Ag0.597Pd0.403 (polycrystal, annealed) was studied experimentally, and its resistivity equals 23 μΩ cm. Hf (400 K) was studied experimentally, and its resistivity equals 48.11 μΩ cm. As measured, Cu (fcc, oxygen-free copper, 293 K) is found to have a resistivity of 1.673 μΩ cm. As measured, Pt0.8Ir0.2 (293 K) is found to have a resistivity of 36 μΩ cm. Cu (annealed electrolytic tough pitch copper, 298 K) was studied experimentally, and its resistivity equals 1.72 μΩ cm. Fe5Si3 (P63/mcm, η, Mn5Si3 type) was studied experimentally, and its resistivity equals 170 μΩ cm. As measured, TaB2 (P6/mmm, AlB2 type) is found to have a resistivity of 33 μΩ cm. Ni0.8167Fe0.1387V0.0446 was studied experimentally, and its resistivity equals 65 μΩ cm.